Experimental results

Q: What Vickers hardness has been measured for SiC (ceramic, 0.5 wt% B4C-2 wt% C additive, hot pressed 2100 C, mostly 6H)?
A: 26 GPa.

Task: give the experimental result for Al2O3 (ceramic, α, 99.8% pure, 0.2% porosity, 3 um grains, 1000 g load).
Answer: Vickers hardness 15 GPa

Q: What Vickers hardness has been measured for (ZrO2)0.972(Y2O3)0.028 (ceramic, tetragonal, 99.9% dense, sintered at 1400 C, minor cubic phase)?
A: 15 GPa.

Task: give the experimental result for Sr0.7Ce0.7Nd0.7Ti2.5Al0.5O9 (ceramic, perovskite, 90.7% dense, solidified from melt).
Answer: Vickers hardness 6.9 GPa

Task: give the experimental result for Ti3SiC2 (polycrystal, asymptotic value at high load).
Answer: Vickers hardness 3 GPa

Q: What Vickers hardness has been measured for Al2O3 (polycrystal, approximate, 0.05-0.1 kg load, 295 K)?
A: 20 GPa.

Task: give the experimental result for Si3N4 (ceramic).
Answer: Vickers hardness 15 GPa

Task: give the experimental result for FeSiBe (Γ).
Answer: Vickers hardness 10 GPa

Q: What Vickers hardness has been measured for SiO2 ((011) face, quartz, 298 K)?
A: 12 GPa.

Q: What Vickers hardness has been measured for Si3N4 (ceramic, HIPed with MgO additive, 10 kgf load)?
A: 17 GPa.

Q: What Vickers hardness has been measured for Al2O3 (R-3c, corundum, microhardness)?
A: 20 GPa.

Q: What Vickers hardness has been measured for Si3N4 (ceramic, 1 kg load, sintered with magnesia, alumina and iron oxide additives, 298 K)?
A: 16 GPa.